Reported measurements

When Pt (for O) is measured, the heat of adsorption is 33.5 kcal/mol.
When W (physisorption, approximate value, for Kr) is measured, the heat of adsorption is 4.5 kcal/mol.
When Fe (for C2H4) is measured, the heat of adsorption is 68 kcal/mol.
When Fe (for N2) is measured, the heat of adsorption is 40 kcal/mol.
Researchers measured Pd (film, initial value, for CO, 273 K) and found that its heat of adsorption is 43 kcal/mol.
Researchers measured W (film, initial heat, at 0 and -78 C, for H2) and found that its heat of adsorption is 45 kcal/mol.
Researchers measured C (powder, graphite, graphitized carbon black, isosteric heat, for cis-pent-2-ene) and found that its heat of adsorption is 7.6 kcal/mol.